Nd₂Sn₂O₇ (Eg = 3.5 eV) is a wide-gap material. NdOs₄Sb₁₂ is a metallic conductor, and has no band gap. The valence and conduction bands of Nd₂O₃ are separated by approximately 4.6 eV. OsNb is a metal (Eg = 0 eV).